Bandgap
- Na2ZnSnS4: 3.1 eV
- Nb3Sn2: 0 eV
- NpRh2Sn: 0 eV
- ZnSnO3: 3.5 eV
- KInSn2S6: 2.17 eV
- K2Cu2Sn2Se6: 1.04 eV